Measured properties

## Ca3(VO4)2 (R3c, II, trigonal)
Measured results
piezoelectric coefficient d32: 0.3 pC/N

## LiGaO2 (orthorhombic, point group mm2)
Measured results
piezoelectric coefficient d32: -4.7 pC/N

## LiGaO2
Measured results
piezoelectric coefficient d32: -4.7 pC/N

## LiGaO2 (mm2)
Measured results
piezoelectric coefficient d32: -3.8 pC/N

## KNbO3 (orthorhombic)
Measured results
piezoelectric coefficient d32: -19.5 pC/N